Values from experiment

Measurements on Cs2U4O12 (Fd-3m, γ, cubic, 973 to 1273 K) yield a unit cell of a = 11.229 Å. By experiment, one obtains for Na2CO3 (P63/mmc, α, 773 K) a unit cell of a = 5.21 Å. By experiment, one obtains for WB (β) a unit cell of a = 3.19 Å, b = 8.4 Å, c = 3.06 Å. By experiment, one obtains for ErCdIn (P63/mmc, CaIn2 type) a unit cell of a = 4.796 Å, c = 7.253 Å. Measurements on CrUO4 (orthorhombic) yield a unit cell of a = 4.868 Å, b = 5.048 Å, c = 11.785 Å. By experiment, one obtains for Cd3(PO4)2 (β') a unit cell of a = 9.17 Å, b = 10.321 Å, c = 24.889 Å. Measurements on NdB6 (Pm-3m, CaB6 type) yield a unit cell of a = 4.126 Å. By experiment, one obtains for Rb2PtCl6 (cubic) a unit cell of a = 9.901 Å.